composition, source, defect level above the valence band [meV]
"ZnSe (acceptor, for Au)", experimental, 550
"ZnTe (acceptor, for Cu)", experimental, 148
"Ge (double acceptor, Sb doped, gamma-irradiated at 280 K, for divacancy-donor complex)", experimental, 120
"ZnO (acceptor, from temperature dependence of photoluminescence, for As)", experimental, 180
"Si (acceptor, ground state, from P3/2 lines plus effective-mass binding energy of excited state, for Au)", experimental, 622
"InP (acceptor, In site, for Cd)", experimental, 56.3
"Hg0.64Cd0.36Te (3.2e+16 carriers per cm³, acceptor, p-type, for Sb)", experimental, 6
"Si (donor, V+ to V neutral transition, isolated vacancy, negative-U, for vacancy)", experimental, 50